Reported measurements

formula	Schottky barrier for electrons (lab-measured) [eV]
GaAs ((100) face, n-type, clean surface, with Sb)	0.74
ZnO (vacuum cleaved, with Cu, 300 K)	0.45
GaAs (n-type, Pt contact annealed to form PtAs2 at interface, with PtAs2, 298 K)	0.87
ZnO (n-type, with Pd, 300 K)	0.68
GaN (effective barrier, ideality 1.1, recessed anode on AlGaN/GaN diode, metal contacts GaN channel sidewall, post-anode annealed, with W, 298 K)	0.65
GaN (film, 5e+17 carriers per cm³, n-type, sputtered Cu, at 100 kHz, with Cu)	1.41
InP (vacuum-cleaved surface, with Au, 298 K)	0.49
Si ((001) face, laterally homogeneous, image-force corrected, with Au)	0.81
InP ((110) face, in situ cleaved, n-type, with Cu)	0.65
Si (n-type; average where reported values spread, with Mg, 300 K)	0.6
ZnS (n-type, with In, 300 K)	1.5
InSb (vacuum-cleaved and chemically prepared surfaces, with Au, 77 K)	0.17